Values from experiment

Task: give the experimental result for Ni(ReO4)2 (powder).
Answer: magnetic order ferromagnetic

Q: What magnetic order has been measured for Eu (very low temperature)?
A: antiferromagnetic.

Q: What magnetic order has been measured for Sr2CoO4 (film, K2NiF4 type)?
A: ferromagnetic.

Q: What magnetic order has been measured for MnTe (P63/mmc, NiAs type, first-order type ordering)?
A: antiferromagnetic.

Task: give the experimental result for Ni2Mn0.7Cu0.3Ga0.84Al0.16 (polycrystal, L1_0 martensite).
Answer: magnetic order ferromagnetic

Task: give the experimental result for Fe2O3 (R-3c, hematite (α), below 260 K; weakly ferromagnetic at room temperature).
Answer: magnetic order antiferromagnetic

Task: give the experimental result for CeAl (noncollinear, metamagnetic in applied field).
Answer: magnetic order antiferromagnetic

Q: What magnetic order has been measured for Gd3Fe5O12 (amorphous)?
A: antiferromagnetic.